When TiB2 is measured, the Vickers hardness is 3000 kgf/mm².
Researchers measured PuSi (Pnma, FeB type) and found that its Vickers hardness is 500 kgf/mm².